{"formula": "Ca (solid II)", "source": "measured", "heat of fusion [kJ/mol]": 8.661}
{"formula": "Hf", "source": "measured", "heat of fusion [kJ/mol]": 25.5}
{"formula": "NaCl", "source": "measured", "heat of fusion [kJ/mol]": 29.5}
{"formula": "Tl2SnS3", "source": "measured", "heat of fusion [kJ/mol]": 43.2}